The band gap of UCoGe is 0 eV, as it is metallic. What is the band gap of CoHf2? It has none, as it is a metal. CoSb2 has a band gap of 0.17 eV. The conduction band of Cd3PCl3 lies around 2.7 eV above its valence band.